Measured properties

formula & method & formation enthalpy [kcal/mol] \\
\hline
Al2O3 (ρ, 298 K) & experiment & -391 \\